Experimental results

Measurements on GaN (hexagonal) yield an electron mass of 0.2 m_e.